The band gap in RuSe2 amounts to around 0.9 eV.

Rb2Ag2GeSe4 is characterized by a band gap of about 1.83 eV.